Measured properties

Experiment gives PbSe a band gap of 0.3 eV.

Experiments find that AlSb (F-43m, zincblende) has a band gap of 1.55 eV.

Experiments find that Tl6I4Se (tetragonal, direct) has a band gap of 1.86 eV.

Experiment gives InAs (300 K) a band gap of 0.36 eV.